Measured properties

UO2 (solid just below the melting point) | lab-measured | density 9.7 g/cm³
Na2Mg4Mn12As2Si12O43(OH)6 (johninnesite) | lab-measured | density 3.5 g/cm³
NbB | lab-measured | density 7.6 g/cm³
K3N(SO3)3(H2O)2 (Pnma) | lab-measured | density 2.3 g/cm³
Eu (Im-3m, bcc, 293 K) | lab-measured | density 5.2 g/cm³
Na3SbS4(H2O)9 (P213) | lab-measured | density 1.9 g/cm³
NaNO3 | lab-measured | density 2.2 g/cm³
Cr3P | lab-measured | density 6.5 g/cm³
Ti4O7 (P-1, room-temperature triclinic, X-ray density, 298 K) | lab-measured | density 4.3 g/cm³
USi | lab-measured | density 10 g/cm³
Na3Li3Al2F12 (Ia-3d, cryolithionite, garnet type) | lab-measured | density 2.8 g/cm³
CsZnErSe3 (orthorhombic, calculated from lattice parameters, 153 K) | lab-measured | density 5.7 g/cm³